The gap of Cd₄P₂Cl₃ is around 2.21 eV. Rb₄GeP₄S₁₂ is characterized by a gap of 3.0 eV.